Values from experiment

Researchers measured NH4H2PO4 (clamped, along c) and found that its static permittivity is 14.